Reported measurements

By experiment, one obtains for SrCuF4 (I4/mcm, KBrF4 type) a unit cell of a = 5.643 Å, c = 10.672 Å.
Measurements on ZnS (F-43m, sphalerite) yield a unit cell of a = 5.417 Å.